| Material | Band gap (eV) |
|---|---|
| IrLaSi2 | 0 |
| ReSi2 | 0.13 |